## NaAlSi3O8 (P-1, low albite)
Measured results
density: 2.621 g/cm³

## Nd2O3 (hexagonal, printed as relative density)
Measured results
density: 7.24 g/cm³

## Na2BeSi2O6 (Fdd2, chkalovite, measured specific gravity)
Measured results
density: 2.662 g/cm³

## Bi4Ge3O12 (undoped)
Measured results
density: 7.13 g/cm³

## MgF2 (P42/mnm, sellaite)
Measured results
density: 3.172 g/cm³

## Pb (Fm-3m, fcc, native lead)
Measured results
density: 11.37 g/cm³

## Fe3(AsO4)2(OH)3(H2O)5 (P-43m, pharmacosiderite, calculated from X-ray cell)
Measured results
density: 2.9 g/cm³

## Pb2O3 (P21/c, monoclinic)
Measured results
density: 9.95 g/cm³

## NaCaB5O6(OH)6(H2O)5 (P-1, ulexite, measured specific gravity)
Measured results
density: 1.955 g/cm³

## Cu (unannealed, 283 K)
Measured results
density: 8.906 g/cm³

## NbN (Fm-3m, δ, cubic, B1 (rock-salt), directly measured density)
Measured results
density: 8.2 g/cm³

## PbBr2 (orthorhombic, 298 K)
Measured results
density: 6.66 g/cm³

## MgSiO3 (clinoenstatite)
Measured results
density: 3.21 g/cm³

## Hf (P63/mmc, hcp)
Measured results
density: 13.06 g/cm³

## CaMg2Cl6(H2O)12 (tachyhydrite)
Measured results
density: 1.67 g/cm³

## Sr10(GeO4)3(SO4)3F2 (hexagonal)
Measured results
density: 4.262 g/cm³

## CaAl2Si2O8(H2O)2 (C2/c, partheite, natural, Urals)
Measured results
density: 2.44 g/cm³

## CaMg(CO3)2 (R-3, dolomite, specific gravity of natural mineral)
Measured results
density: 2.85 g/cm³

## Ca6Al2(SO4)3(OH)12(H2O)26 (ettringite)
Measured results
density: 1.77 g/cm³

## PuPb3 (Pm-3m, probably ordered AuCu3 type)
Measured results
density: 12.86 g/cm³

## Cr2Hf (P63/mmc, C14)
Measured results
density: 10.2 g/cm³

## Ga2O3 (R-3c, corundum)
Measured results
density: 6.4 g/cm³

## SiB6
Measured results
density: 2.43 g/cm³

## Sn (white, 288 to 298 K)
Measured results
density: 7.31 g/cm³